Measured properties

[experimental] Ti3Cu4 (I4/mmm, Ti3Cu4 type): unit cell = c = 19.964 Å
[experimental] Ti30Mn51V19 (P63/mmc, C14 Laves): unit cell = a = 4.85 Å, c = 7.945 Å
[experimental] ZnFe2O4 (Fd-3m, spinel, synthetic): unit cell = a = 8.441 Å
[experimental] NaBSi3O8 (reedmergnerite, 298 K): unit cell = a = 7.83 Å, b = 12.36 Å, c = 6.8 Å
[experimental] FeBr2 (P-3m1, CdI2 type): unit cell = c = 6.171 Å
[experimental] NaZr2P3O12 (R-3c, NASICON type, 295 K): unit cell = a = 8.813 Å, c = 22.8 Å
[experimental] BaTe (cF8): unit cell = a = 7 Å
[experimental] Bi4V2O11 (I4/mmm, γ, high-temperature phase, normally stable above 550 C; slightly oxygen-deficient): unit cell = a = 4.004 Å, c = 15.488 Å
[experimental] ZrFeSi (Co2Si type): unit cell = a = 6.405 Å, b = 3.935 Å, c = 7.199 Å
[experimental] WO2 (distorted rutile, rutile-type tetragonal cell of distorted structure): unit cell = a = 4.86 Å, c = 2.77 Å
[experimental] Ba24Ge100 (P4132, 298 K): unit cell = a = 14.563 Å
[experimental] Fe23C3B3 (Fm-3m, Cr23C6 type, carbon-rich side, approximate composition): unit cell = a = 10.59 Å